PuB6 (approximate) by measurement -> density 7.25 g/cm³
Ca2Mg5Si8O22(OH)2 (C2/m, tremolite) by measurement -> density 3 g/cm³
AlTh2 (I4/mcm, CuAl2 type (C16)) by measurement -> density 9.61 g/cm³
CuSCN by measurement -> density 2.846 g/cm³